Task: give the experimental result for Ba2B10O17 (congruent).
Answer: melting point 890 °C

Task: give the experimental result for MnSn2 (I4/mcm, CuAl2 type, incongruent, peritectic).
Answer: melting point 548 °C

Q: What melting point has been measured for Ag2Te (hessite)?
A: 955 °C.

Q: What melting point has been measured for Y2O3 (approximate)?
A: 2400 °C.

Q: What melting point has been measured for CuO (C2/c, tenorite)?
A: 1326 °C.

Q: What melting point has been measured for Tl2CO3 (monoclinic)?
A: 272 °C.

Task: give the experimental result for Nb3Si.
Answer: melting point 1950 °C

Task: give the experimental result for In (bulk).
Answer: melting point 155 °C